Experimental results

- AsSbS3 (getchellite): unit cell (measured) a = 11.85 Å, b = 8.99 Å, c = 10.16 Å
- K2(VO)3(HPO4)4: unit cell (measured) a = 10.756 Å, b = 9.147 Å, c = 8.662 Å
- Rb2UO4 (I4/mmm, K2MgF4 type): unit cell (measured) a = 4.345 Å, c = 13.83 Å
- C24AlBr3.3 (stage 2 graphite intercalation compound, c-axis identity period (layer repeat)): unit cell (measured) c = 13.35 Å
- CuFe(SO4)2(OH)(H2O)4 (guildite): unit cell (measured) a = 9.786 Å, b = 7.134 Å, c = 7.263 Å
- CdBi2S4 (pavonite homologue N=3): unit cell (measured) a = 13.1 Å, b = 3.98 Å, c = 14.61 Å
- AgFe2S3 (sternbergite, 298 K): unit cell (measured) a = 11.6 Å, b = 12.675 Å, c = 6.63 Å
- U4O9 (I-43d): unit cell (measured) a = 21.763 Å
- K2TeS3 (orthorhombic): unit cell (measured) a = 9.06 Å, b = 13.13 Å, c = 6.04 Å
- KNaSO4 (P3m1, aphtitalite): unit cell (measured) c = 7.177 Å
- Bi1.02NbSe2.91 (misfit layered crystal, EDX composition): unit cell (measured) c = 24.18 Å
- Mn3Al9Si: unit cell (measured) a = 7.513 Å, c = 7.745 Å
- NaAlSiO4 (calcium ferrite type, quenched from high pressure, Exp. 1, 298 K): unit cell (measured) a = 10.137 Å, b = 8.643 Å, c = 2.749 Å
- LaNi9Mg2 (R-3m, PuNi3 type): unit cell (measured) a = 4.923 Å
- MgFe2O4 (Fd-3m, ceramic, spinel, 295 K): unit cell (measured) a = 8.378 Å
- LaMn0.95Zn0.05O3 (R-3c, polycrystal, trigonal R-3c): unit cell (measured) a = 5.541 Å, c = 13.365 Å